Values from experiment

Ca3SiO5 (at 589 nm, alite, middle principal value) | measured | refractive index 1.724
MnSiO3 (at 589 nm, rhodonite, greatest principal value) | measured | refractive index 1.747
CsIn(SO4)2(H2O)12 (at 589 nm, alum) | measured | refractive index 1.4652
Al (at 58.4 nm) | measured | refractive index 0.77